Consider Ag2BaSnS4, which has a band gap of about 1.88 eV. AgLu(MoO4)2 is a wide-gap material with a band gap of 3.08 eV.